| composition | unit cell, measured |
|---|---|
| LiAlSiO4 (P6422) | a = 10.482 Å, c = 11.175 Å |
| MgO (face-centered cubic) | a = 4.2 Å |
| K0.47Na0.47Li0.06NbO3 (ceramic, orthorhombic, coexisting with tetragonal phase, 298 K) | a = 3.95 Å, b = 5.631 Å, c = 5.682 Å |
| Y3Ru4Ge13 (Pm-3n, Pr3Rh4Sn13 type) | a = 8.962 Å |
| CoAl2O4 (Fd-3m, spinel, normal spinel) | a = 8.107 Å |
| ReN0.4 (L'1) | a = 3.93 Å |
| RbOH(H2O) | a = 4.12 Å, b = 11.244 Å, c = 6.08 Å |
| NaTl (Fd-3m, NaTl type) | a = 7.487 Å |
| KAlF4 (H0_8 type) | a = 3.56 Å, c = 6.15 Å |
| TbNi0.6Ga1.4 (KHg2 type) | a = 7.094 Å, b = 4.351 Å, c = 7.53 Å |
| ErPO4 (I41/amd, zircon) | a = 6.863 Å, c = 6.007 Å |
| KCe(MoO4)2 (I41/a, scheelite) | c = 12.06 Å |
| RhTe2 (Pa-3, polycrystal, pyrite) | a = 6.443 Å |
| FeSe2 (Pa-3, dzharkenite, pyrite type) | a = 5.783 Å |
| La1.85Sr0.15Cu0.965Ni0.035O4 (powder) | a = 3.784 Å, c = 13.213 Å |
| PbGd2Se4 (I-43d, Th3P4 type) | a = 8.857 Å |